Laboratory data

formula, source, solid solubility [per cm³]
"Si (maximum, for Au)", measured, 1e+17
"SiC (P63mc, 4H, for P)", measured, 1e+21